formula & method & Grüneisen parameter \\
\hline
KBr & experiment & 1.5 \\
AlSb (high-temperature value) & experiment & 0.6 \\
KCl (Fm-3m, rock salt, 295 K) & experiment & 1.4 \\
ZnFe2O4 (Fd-3m, powder, spinel) & experiment & 0.83 \\
Ni (Fm-3m, fcc) & experiment & 1.88 \\
NaI (Fm-3m, rocksalt, low-temperature limit) & experiment & 1.03 \\
Al72Co16Ni12 (decagonal quasicrystal, approximate value) & experiment & 1.6 \\
Re (close-packed) & experiment & 2.6 \\